Values from experiment

Experiments find that USi3 (25 g load) has a Knoop hardness of 485 kgf/mm².
Experiments find that ZnS (polycrystal, chemical vapour deposited) has a Knoop hardness of 250 kgf/mm².
Experiments find that LiF (Fm-3m, (001) face, rocksalt, along [100]) has a Knoop hardness of 87 kgf/mm².
Experiment gives ThO2 (100 g load) a Knoop hardness of 945 kgf/mm².
Experiments find that GaAs (F-43m, zinc-blende) has a Knoop hardness of 750 kgf/mm².
Experiment gives Si25As25Te50 (amorphous) a Knoop hardness of 167 kgf/mm².
Experiments find that TiO (cubic) has a Knoop hardness of 1300 kgf/mm².
Experiments find that ZrO2 (ceramic, typical value) has a Knoop hardness of 1100 kgf/mm².
Experiments find that TiC (typical value) has a Knoop hardness of 2470 kgf/mm².
Experiment gives CaLa2S4 a Knoop hardness of 570 kgf/mm².
Experiments find that Al2O3 (corundum, impure natural mineral) has a Knoop hardness of 2000 kgf/mm².
Experiment gives UBe13 (sintered) a Knoop hardness of 1155 kgf/mm².
Experiment gives Au a Knoop hardness of 30 kgf/mm².
Experiment gives CeO2 a Knoop hardness of 800 kgf/mm².
Experiment gives C (diamond, type IIa) a Knoop hardness of 7000 kgf/mm².
Experiment gives Si (diamond, 300 K) a Knoop hardness of 1150 kgf/mm².
Experiment gives Pb (polycrystal, electrodeposited, 99.96% Pb, 5 g load) a Knoop hardness of 7 kgf/mm².
Experiments find that Cu (293 K) has a Knoop hardness of 48 kgf/mm².
Experiment gives MgF2 a Knoop hardness of 415 kgf/mm².
Experiment gives ZrSi2 (100 g load) a Knoop hardness of 1030 kgf/mm².
Experiment gives KNbO3 a Knoop hardness of 500 kgf/mm².
Experiment gives MgO (Fm-3m, rock-salt) a Knoop hardness of 816 kgf/mm².
Experiment gives UB2 (P6/mmm, AlB2 type, 100 g load) a Knoop hardness of 1390 kgf/mm².
Experiments find that Cd (polycrystal, 50 g load) has a Knoop hardness of 22.8 kgf/mm².
Experiment gives BN (hexagonal) a Knoop hardness of 11 kgf/mm².
Experiment gives ZnS (polycrystal, hot-pressed Irtran) a Knoop hardness of 355 kgf/mm².
Experiment gives SiC a Knoop hardness of 3000 kgf/mm².
Experiments find that As2S3 (amorphous) has a Knoop hardness of 180 kgf/mm².
Experiment gives SiO2 (amorphous) a Knoop hardness of 500 kgf/mm².
Experiment gives Ni (Fm-3m, (110) face, fcc, along [001]) a Knoop hardness of 115 kgf/mm².
Experiments find that TlBr (0.5 kg load) has a Knoop hardness of 11.9 kgf/mm².
Experiments find that (ZnS)0.98(CuFeS2)0.02 (F-43m, zincblende) has a Knoop hardness of 226 kgf/mm².